Researchers measured MnCl2 (in zero magnetic field) and found that its magnetic order is antiferromagnetic.
When Ca2FeReO6 (polycrystal, distorted monoclinic double perovskite) is measured, the magnetic order is ferrimagnetic.
When BaFe2As2 (5 K) is measured, the magnetic order is antiferromagnetic.
Researchers measured BiFeO3 (bulk, 5 K) and found that its magnetic order is antiferromagnetic.
When Pd3Co (fcc) is measured, the magnetic order is ferromagnetic.
When TbSe (Fm-3m, NaCl type, slightly Se-deficient, TbSe(1-x)) is measured, the magnetic order is antiferromagnetic.
Researchers measured Bi0.5Sr0.5Fe0.5Mn0.25Ti0.25O3 (ceramic, perovskite, B-site disordered) and found that its magnetic order is antiferromagnetic.
When NaFeO2 (Pna21, β, with weak ferromagnetic moment) is measured, the magnetic order is antiferromagnetic.
When Cu2MnAl (chemically ordered) is measured, the magnetic order is ferromagnetic.
When Fe2TiO4 (Fd-3m, ulvöspinel, inverse spinel) is measured, the magnetic order is ferrimagnetic.
Researchers measured RbMnF3 (Pm-3m, cubic perovskite) and found that its magnetic order is antiferromagnetic.
When Fe2CrO4 is measured, the magnetic order is ferrimagnetic.
When Mn3Si (at low temperatures) is measured, the magnetic order is antiferromagnetic.
Researchers measured Cr0.847Fe0.153 (polycrystal) and found that its magnetic order is antiferromagnetic.
When GdCrO3 (Pnma) is measured, the magnetic order is antiferromagnetic.
Researchers measured MnSb (pyrrhotite type) and found that its magnetic order is ferromagnetic.
When Fe2O3 (powder, γ, cubic spinel structure) is measured, the magnetic order is ferrimagnetic.
Researchers measured Sm0.5Ca0.5MnO3 (CE-type, charge/orbital ordered) and found that its magnetic order is antiferromagnetic.
When TmTiO3 (collinear) is measured, the magnetic order is ferrimagnetic.
When FeO (face-centred cubic) is measured, the magnetic order is antiferromagnetic.
Researchers measured CeIrSi3 (non-centrosymmetric tetragonal) and found that its magnetic order is antiferromagnetic.
Researchers measured Fe (film, fcc, ultrathin epitaxial film on Cu(001), up to 14 monolayers) and found that its magnetic order is ferromagnetic.
Researchers measured BaCo2Fe16O27 (W-type hexaferrite) and found that its magnetic order is ferrimagnetic.
When Ho (conical spiral, below 19.6 K) is measured, the magnetic order is ferromagnetic.
Researchers measured Fe0.35NbS2 (zigzag order) and found that its magnetic order is antiferromagnetic.
Researchers measured BiFeO3 (film, perovskite, with weak ferromagnetic moment) and found that its magnetic order is antiferromagnetic.
Researchers measured CsMnF4(H2O)2 (3-d order with some canting) and found that its magnetic order is antiferromagnetic.
When Ga0.968Mn0.032P (film, effective Mn concentration, ion implanted and pulsed laser melted) is measured, the magnetic order is ferromagnetic.
Researchers measured TbMo6S8 (Chevrel) and found that its magnetic order is antiferromagnetic.
When Mn3O4 (triangular moment arrangement) is measured, the magnetic order is ferrimagnetic.
When CsMnCl3(H2O)2 (two-axis, quasi-one-dimensional, sublattice magnetization along b) is measured, the magnetic order is antiferromagnetic.
Researchers measured Fe7S8 (NiAs-type) and found that its magnetic order is ferrimagnetic.